compound, source, density [g/cm³]
"AlLi (Fd-3m, δ, cubic)", measured, 1.725
"CaFeSi2O6 (C2/c, hedenbergite (clinopyroxene))", measured, 3.656
"SnNi5.62Se2 (tetragonal, calculated from X-ray cell)", measured, 7.942
"U(MoO4)2(OH)2(H2O)2 (iriginite, calculated from X-ray cell)", measured, 3.975
Zr2Si1.8Se1.99 (tetragonal), measured, 5.84
"V3Ga2N (cubic, calculated from lattice parameter)", measured, 7.01
"Rb10(H2O)20Cd4Te(SnTe4)4 (cubic, calculated from X-ray cell, 203 K)", measured, 3.429
Ba(OH)2 (listed as specific gravity), measured, 4.495
"CuSO4(H2O)5 (P-1, triclinic)", measured, 2.2
"KAl3Si3O10(OH)2 (muscovite, average, natural mica)", measured, 2.8
"CdAl2Te4 (direct experimental density, not x-ray)", measured, 5.1
"U3Si (ε, tetragonal, 298 K)", measured, 15.57